Measured properties

Pd (fcc, annealed) | lab-measured | Vickers hardness 40 kgf/mm²
TiB (film, boride layer grown by boriding the metal) | lab-measured | Vickers hardness 2500 kgf/mm²
Mo0.921Ta0.079 (77 K) | lab-measured | Vickers hardness 472 kgf/mm²
Bi (load-corrected true hardness) | lab-measured | Vickers hardness 11.7 kgf/mm²